Experiments find that C (diamond) has a Young's modulus of 1180 GPa. Experiments find that Zr (373 K) has a Young's modulus of 95 GPa.